In the laboratory, Pb(Yb0.25Nb0.25Ti0.5)O3 (perovskite, 33 component, constant stress, morphotropic phase boundary composition) shows a static permittivity of 1800.
In the laboratory, InSb (298 K) shows a static permittivity of 17.
According to lab measurements, SmNbO4 (ceramic, microwave frequency (GHz)) has a static permittivity of 18.8.
According to lab measurements, LiNbO3 (trigonal (3m), along c) has a static permittivity of 30.
In the laboratory, K0.5Na0.5NbO3 (undoped) shows a static permittivity of 400.
According to lab measurements, SiC (P63mc, 4H) has a static permittivity of 10.3.
In the laboratory, Na0.5K0.5NbO3 (ceramic, poled ceramic, constant stress, along poling direction) shows a static permittivity of 400.
According to lab measurements, Ba2La2TiNb2O12 (ceramic, at microwave frequencies) has a static permittivity of 44.2.